Values from experiment

According to lab measurements, SiO2 (quartz) has a linear thermal expansion coefficient of 15 10⁻⁶/K. According to lab measurements, TiO2 (rutile) has a linear thermal expansion coefficient of 9 10⁻⁶/K. In the laboratory, MoC (273 to 1073 K) shows a linear thermal expansion coefficient of 5.95 10⁻⁶/K. According to lab measurements, Mo (bcc) has a linear thermal expansion coefficient of 5.44 10⁻⁶/K. According to lab measurements, Al2O3 (ceramic, 99.5 wt% Al2O3 sintered ceramic, 298 to 1073 K) has a linear thermal expansion coefficient of 7.6 10⁻⁶/K. According to lab measurements, H2O (ice) has a linear thermal expansion coefficient of 52 10⁻⁶/K. According to lab measurements, PbS (cubic) has a linear thermal expansion coefficient of 18 10⁻⁶/K. According to lab measurements, Al2TiO5 (ceramic, technical ceramic, not fully dense, 303 to 873 K) has a linear thermal expansion coefficient of 1 10⁻⁶/K. In the laboratory, Be (polycrystal, extruded) shows a linear thermal expansion coefficient of 11.5 10⁻⁶/K. According to lab measurements, SiO2 (amorphous, fused quartz fiber) has a linear thermal expansion coefficient of 0.54 10⁻⁶/K. In the laboratory, Lu (P63/mmc, hcp, in the basal plane, 273 to 301 K) shows a linear thermal expansion coefficient of 5.2 10⁻⁶/K. According to lab measurements, BeO (ceramic, 99.5% beryllia substrate, typical value) has a linear thermal expansion coefficient of 7.5 10⁻⁶/K. In the laboratory, Co (cubic, 298 K) shows a linear thermal expansion coefficient of 12.3 10⁻⁶/K. In the laboratory, Er (1000 K) shows a linear thermal expansion coefficient of 14.8 10⁻⁶/K. According to lab measurements, ZrH1.85 (polycrystal, 673 K) has a linear thermal expansion coefficient of 12.8 10⁻⁶/K. According to lab measurements, Ni (fcc, 773 K) has a linear thermal expansion coefficient of 15.2 10⁻⁶/K.